- FeSe (monolayer, monolayer on SrTiO3, gap-closing temperature): superconducting temperature (measured) 58 K
- In0.97Pd0.03 (formed at 6 K): superconducting temperature (measured) 4.45 K